Laboratory data

Measurements on AgReO4 (tetragonal) yield a unit cell of a = 5.36 Å.
By experiment, one obtains for AuSeCl5 a unit cell of a = 6.9 Å, b = 6.51 Å, c = 11.86 Å.